Reported measurements

## Rh ((100) face, desorption activation energy, zero-coverage limit, for CO)
Experimental results
heat of adsorption: 139 kJ/mol

## NaCl (second-law, tracer amounts, for TeCl4)
Experimental results
heat of adsorption: 70 kJ/mol

## Fe (initial heat of chemisorption, for O2)
Experimental results
heat of adsorption: 501.7 kJ/mol

## W ((110) face, for N2)
Experimental results
heat of adsorption: 25 kJ/mol

## Cr (film, initial heat, for O2, 300 K)
Experimental results
heat of adsorption: 731 kJ/mol

## Ni ((111) face, desorption activation energy, beta2 state, for H2)
Experimental results
heat of adsorption: 96 kJ/mol

## Au (polycrystal, zero coverage limit, for CO, 298 K)
Experimental results
heat of adsorption: 36 kJ/mol

## Rh (polycrystal, zero coverage limit, for CO, 298 K)
Experimental results
heat of adsorption: 193 kJ/mol

## Co3O4 (powder, isosteric, zero-coverage limit, catalyst powder surface, for CHCl3, 353 to 381.1 K)
Experimental results
heat of adsorption: 41.06 kJ/mol

## Pt ((111) face, bridge site binding energy, for CO)
Experimental results
heat of adsorption: 110 kJ/mol

## Ni ((110) face, initial heat, vanishing coverage, dissociative, for H2)
Experimental results
heat of adsorption: 90 kJ/mol

## H2O (amorphous, amorphous ice, approximate value, for CO)
Experimental results
heat of adsorption: 10 kJ/mol

## SiO2 (second-law, tracer amounts, for ZrCl4)
Experimental results
heat of adsorption: 97 kJ/mol

## W (chemisorption, for N)
Experimental results
heat of adsorption: 646.4 kJ/mol

## Ir ((111) face, isosteric, coverage up to 1/3, for CO, 300 K)
Experimental results
heat of adsorption: 147 kJ/mol

## Al2O3 (powder, δ,θ, zero coverage, approximate, pre-outgassed at 773 K, for CO, 303 K)
Experimental results
heat of adsorption: 60 kJ/mol

## W ((111) face, for H2)
Experimental results
heat of adsorption: 155 kJ/mol

## Mo (initial heat on filament, dissociative, per N2, for N2, 298 K)
Experimental results
heat of adsorption: 263 kJ/mol

## Ni ((110) face, for H2)
Experimental results
heat of adsorption: 90 kJ/mol

## Rh (polycrystal, low coverage, for CO, 298 K)
Experimental results
heat of adsorption: 193 kJ/mol

## Al2O3 (γ, for C3H8, 350 to 450 K)
Experimental results
heat of adsorption: 31.8 kJ/mol

## Ge (for CO)
Experimental results
heat of adsorption: 12.6 kJ/mol

## Ag ((111) face, molecular, initial, for N2)
Experimental results
heat of adsorption: 10 kJ/mol

## Ar (solid, for He)
Experimental results
heat of adsorption: 1.17 kJ/mol

## Au (initial value at low coverage, approximate, several surfaces, for CO)
Experimental results
heat of adsorption: 60 kJ/mol

## Fe (film, initial heat, for O2, 300 K)
Experimental results
heat of adsorption: 571 kJ/mol

## Fe (polycrystal, zero coverage limit, for C2H4, 298 K)
Experimental results
heat of adsorption: 285 kJ/mol

## W ((110) face, dissociative, initial, for N2)
Experimental results
heat of adsorption: 330 kJ/mol

## W (dissociative, for CO)
Experimental results
heat of adsorption: 389 kJ/mol

## Pt (polycrystal, low coverage, for O2, 298 K)
Experimental results
heat of adsorption: 294 kJ/mol

## Pt ((111) face, molecularly adsorbed state, not dissociated, for O2, 100 K)
Experimental results
heat of adsorption: 37 kJ/mol

## Cr2O3 ((001) face, dissociative adsorption, for H2O)
Experimental results
heat of adsorption: 121 kJ/mol